Values from experiment

- Tl2SiF6 (Fm-3m): unit cell (measured) a = 8.58 Å